Laboratory data

[experimental] Ca3Al2(SiO4)3 (grossular, at normal volume (V/V0 = 1)): Grüneisen parameter = 1
[experimental] Rb (Im-3m, bcc): Grüneisen parameter = 1.48
[experimental] Li: Grüneisen parameter = 0.93
[experimental] SiO2 (amorphous, 298 K): Grüneisen parameter = 0.036
[experimental] Mg1.8Fe0.2SiO4 (thermal Grüneisen parameter): Grüneisen parameter = 1.31
[experimental] Ca3Al2(SiO4)3 (grossular garnet, 1300 K): Grüneisen parameter = 1.12
[experimental] BeO: Grüneisen parameter = 1.27
[experimental] CsI (Pm-3m, CsCl type, from expansion, bulk modulus and heat capacity, 286 K): Grüneisen parameter = 1.94
[experimental] Rh (298 K): Grüneisen parameter = 2.12
[experimental] Sm: Grüneisen parameter = 0.6
[experimental] LiCl (Fm-3m, NaCl structure, 298 K): Grüneisen parameter = 1.69
[experimental] Al (high-temperature harmonic limit, corrected to fixed volume): Grüneisen parameter = 2.16
[experimental] Nb: Grüneisen parameter = 1.7
[experimental] CsI (CsCl type, 270 K): Grüneisen parameter = 2.01
[experimental] RbCl (Fm-3m, rock salt, 295 K): Grüneisen parameter = 1.609
[experimental] CaCO3 (R-3c, calcite, 500 K): Grüneisen parameter = 0.509